{"formula": "Ni75.6Al24.4 (Pm-3m, Cu3Au type)", "source": "experimental", "Curie temperature [K]": 38.2}
{"formula": "Mn2Ga", "source": "experimental", "Curie temperature [K]": 690}
{"formula": "BaCr2Se4 (P6, hexagonal)", "source": "experimental", "Curie temperature [K]": 125}
{"formula": "Fe2O3 (γ, maghemite, defective spinel)", "source": "experimental", "Curie temperature [K]": 860}